Bi2O3 (α, pseudo-orthorhombic cell, Z = 8, 298 K) was studied experimentally, and its unit cell equals a = 8.17 Å, b = 13.83 Å, c = 5.85 Å.

As measured, KAlSiO4 (P63, kalsilite) is found to have a unit cell of a = 5.16 Å, c = 8.69 Å.

Ce (Fm-3m, fcc, 293 K) was studied experimentally, and its unit cell equals a = 5.16 Å.

Ni3Sn (LT) was studied experimentally, and its unit cell equals a = 5.3 Å.

As measured, FeSr2YCu2O6 (orthorhombic, O6+delta) is found to have a unit cell of a = 5.41 Å, b = 5.46 Å, c = 22.92 Å.

Rb2FeF4 (tetragonal) was studied experimentally, and its unit cell equals a = 4.18 Å.

As measured, LiBH4(NH3) (powder) is found to have a unit cell of b = 4.46 Å, c = 14.34 Å.

Pb2Cu(AsO4)(MoO4)(OH) (molybdofornacite) was studied experimentally, and its unit cell equals a = 8.1 Å, b = 5.95 Å, c = 17.65 Å.

Lu (P63/mmc, hcp (A3)) was studied experimentally, and its unit cell equals a = 3.52 Å, c = 5.57 Å.

As measured, NdNi1.1Ga2.9 (I4/mmm, BaAl4 type) is found to have a unit cell of a = 4.2 Å, c = 10.14 Å.

CdCsP3O9 was studied experimentally, and its unit cell equals a = 7.51 Å, b = 12.68 Å, c = 9.53 Å.

CaMg(CO3)2 (dolomite) was studied experimentally, and its unit cell equals a = 4.81 Å, c = 16.01 Å.